Values from experiment

As measured, Pb0.92La0.08(Zr0.65Ti0.35)0.98O3 (film, r13, (101)-oriented film on SrTiO3) is found to have a Pockels coefficient of 24 pm/V.
BaTiO3 (at 546 nm, tetragonal 4mm, rc = r33 - (no/ne)^3 r13, unclamped) was studied experimentally, and its Pockels coefficient equals 108 pm/V.